Reported measurements

As measured, KF (Fm-3m, rock salt) is found to have a Schottky defect formation energy of 2.72 eV.
As measured, LaF3 (tysonite) is found to have a Schottky defect formation energy of 2.08 eV.
As measured, NaCl (enthalpy at elevated temperatures) is found to have a Schottky defect formation energy of 2.41 eV.
As measured, KCl is found to have a Schottky defect formation energy of 2.59 eV.
LiBr (vacancy pair) was studied experimentally, and its Schottky defect formation energy equals 1.8 eV.
LiI (Fm-3m, rock salt) was studied experimentally, and its Schottky defect formation energy equals 1.06 eV.
RbI (503 to 533 K) was studied experimentally, and its Schottky defect formation energy equals 2 eV.
KCl was studied experimentally, and its Schottky defect formation energy equals 2.56 eV.
As measured, NaF (analysis including long-range electrostatic interactions) is found to have a Schottky defect formation energy of 2.42 eV.
PbS (enthalpy per pair of charged vacancies, from mass-action analysis, 1000 to 1200 K) was studied experimentally, and its Schottky defect formation energy equals 1.75 eV.
LiF (NaCl type) was studied experimentally, and its Schottky defect formation energy equals 2.68 eV.
NH4Cl (solid) was studied experimentally, and its Schottky defect formation energy equals 2.2 eV.
As measured, LiF is found to have a Schottky defect formation energy of 2.42 eV.
As measured, NH4Cl (CsCl type) is found to have a Schottky defect formation energy of 2.2 eV.
PbS (pair of charged vacancies, 1000 to 1200 K) was studied experimentally, and its Schottky defect formation energy equals 1.75 eV.